Reported measurements

In the laboratory, ZrC (face-centred cubic, 298 K) shows a hardness of 25.5 GPa.